ZnO (P63mc, wurtzite, E1) by measurement -> zone-centre TO phonon 413 cm⁻¹